## Ca4Al2(OH)14(H2O)4 (AFm, 298 K)
Measured results
standard entropy: 772.7 J/(mol K)

## UO2.25 (β, 298.15 K)
Measured results
standard entropy: 85.4 J/(mol K)

## MgGeO3 (298 K)
Measured results
standard entropy: 70.5 J/(mol K)

## Er (P63/mmc, hcp, 298 K)
Measured results
standard entropy: 73.2 J/(mol K)